Experimental results

Si3N4 (beta, 298 to 1073 K) | measured | linear thermal expansion coefficient 2.3 10⁻⁶/K
Ir (powder, 303 K) | measured | linear thermal expansion coefficient 6.21 10⁻⁶/K